| compound | Néel temperature [K], experimental |
|---|---|
| PrFeO3 (orthorhombic distorted perovskite, canted antiferromagnet, printed as Curie temperature) | 707 |
| Cr2O3 (R-3c, corundum) | 305 |
| NdBa2Cu3O6.3 (powder, Nd sublattice ordering, Cu also ordered) | 1.5 |
| GdS | 50 |
| TbFe0.9Co0.1O3 | 570 |
| Th0.64Er0.36 | 3.5 |
| NiO (NaCl structure) | 525 |
| Fe2MnSi (Fm-3m, L2_1, lower transition, Curie temperature 214 K) | 69 |
| Gd2CuO4 (T', ordering of Gd sublattice, not Cu) | 6.5 |
| KCrO2 | 26 |
| CoF3 (perovskite) | 460 |
| NpBr4 | 12 |
| GdPt2Si2 | 9.7 |
| Ru2MnSn | 296 |
| Dy (bulk, helical antiferromagnet below) | 178 |
| SmTi2Al20 (Fd-3m, CeCr2Al20 type, zero field, lambda-type peak) | 6.5 |